Experimental results

Q: What work function has been measured for ThC2 (apparent (Richardson) work function)?
A: 3.5 eV.

Q: What work function has been measured for Rh (fcc)?
A: 4.65 eV.

Q: What work function has been measured for Nb (Richardson constant, A0 = 57 A/cm2K2)?
A: 3.96 eV.

Q: What work function has been measured for Ir ((100) face, (1x1) surface structure)?
A: 6.15 eV.

Task: give the experimental result for Ni (Fm-3m, A1 (fcc)).
Answer: work function 4.85 eV

Q: What work function has been measured for TiN?
A: 4.25 eV.

Q: What work function has been measured for Ni (ferromagnetic, below 350 C)?
A: 5.05 eV.

Q: What work function has been measured for CdTe (p-type)?
A: 5.7 eV.

Q: What work function has been measured for VC (1300 to 2100 K)?
A: 3.85 eV.

Task: give the experimental result for Eu (bcc).
Answer: work function 2.5 eV

Q: What work function has been measured for Sr (polycrystal, preferred literature value)?
A: 2.75 eV.

Task: give the experimental result for Cu (film, evaporated in ultra-high vacuum).
Answer: work function 4.55 eV

Q: What work function has been measured for Ti?
A: 4.06 eV.

Q: What work function has been measured for Na (Im-3m, film, (112) face, bcc, deposited on W(112), face not verified)?
A: 2.3 eV.

Task: give the experimental result for LaB6 (Richardson work function).
Answer: work function 2.7 eV

Q: What work function has been measured for Ag (polycrystal, freshly sputtered foil)?
A: 4.3 eV.

Task: give the experimental result for Au (typical value, 293 K).
Answer: work function 4.9 eV

Task: give the experimental result for NbC.
Answer: work function 3.8 eV

Task: give the experimental result for Fe (approximate, surface-state dependent).
Answer: work function 4.63 eV

Task: give the experimental result for Ca24Al28O64 (I-43d, C12A7 electride, cubic, electride, fully electron-doped).
Answer: work function 2.4 eV

Task: give the experimental result for HfC ((100) face, cold field emission tip, from FN slope and energy distribution).
Answer: work function 3.26 eV

Q: What work function has been measured for MgO?
A: 4.4 eV.

Q: What work function has been measured for Pt (approximate, effective work function of electrode)?
A: 5.7 eV.

Task: give the experimental result for LaB6 (polycrystal, 100% dense, at 873 and 1473 K).
Answer: work function 2.6 eV